Table 1. Band gap of some solids
Material	Eg (eV)
SiZr₃	0
MgSiP₂	2.03